Experimental results

Si (at 457.9 nm) by measurement -> refractive index 4.6